- Th (Fm-3m, fcc): heat capacity (experimental) 27.8 J/(mol K)
- BaSi2O5 (298 K): heat capacity (experimental) 134.2 J/(mol K)
- S (α, 298 K): heat capacity (experimental) 22.7 J/(mol K)
- Ag (293 K): heat capacity (experimental) 25.76 J/(mol K)